Measured properties

[experimental] Al2O3 (R-3c, sapphire, whisker): density = 3.96 g/cm³
[experimental] Ca1.4Na0.6P0.6Si0.4O4 (P63/mmc, α): density = 3.028 g/cm³